Reported measurements

Measurements on B39N (tetragonal, I-tetragonal boron type) yield a density of 2.424 g/cm³.
By experiment, one obtains for VOCl (FeOCl type, 293 K) a density of 3.44 g/cm³.
Measurements on SiO2 (quartz, smoky quartz, specific gravity) yield a density of 2.6 g/cm³.
Measurements on Ti3SiC2 (ceramic, bulk density, near fully dense, minor TiC and TiSi2) yield a density of 4.51 g/cm³.
Measurements on Na0.38K0.008Ca0.612Al1.612Si2.388O8 (labradorite, natural sample, formula from mol% Ab-An-Or) yield a density of 2.705 g/cm³.
Measurements on Ca(Nd0.5Ta0.5)O3 (perovskite-type) yield a density of 6.27 g/cm³.
Measurements on ThGeSe (experimental density) yield a density of 8.75 g/cm³.
Measurements on Co(IO3)2(H2O)4 (P21/c) yield a density of 3.46 g/cm³.